Measured properties

Ho | lab-measured | shear modulus 26.7 GPa
Ca5(PO4)3OH (powder, apatite, synthetic, isotropic compact, extrapolated from high pressure to full density) | lab-measured | shear modulus 45.5 GPa
KCl (Fm-3m, polycrystal, NaCl structure, Voigt-Reuss-Hill average of single-crystal constants, 298 K) | lab-measured | shear modulus 9.51 GPa
CaMg(CO3)2 (R-3, dolomite) | lab-measured | shear modulus 48.8 GPa
Si3N4 (ceramic, β, hot-pressed, directional average) | lab-measured | shear modulus 122 GPa
B4C (300 K) | lab-measured | shear modulus 186 GPa
Gd3Ga5O12 (garnet, Hill average of single-crystal stiffnesses, 298 K) | lab-measured | shear modulus 88.3 GPa
Ti (polycrystal, 293 K) | lab-measured | shear modulus 46 GPa
Ag (Fm-3m, fcc, 300 K) | lab-measured | shear modulus 26.4 GPa
Bi (291 K) | lab-measured | shear modulus 11.8 GPa
Se70Ge30 (amorphous, glass) | lab-measured | shear modulus 6.2 GPa
LiH (polycrystal, 7Li isotope, Voigt average of single-crystal constants, 298 K) | lab-measured | shear modulus 36.5 GPa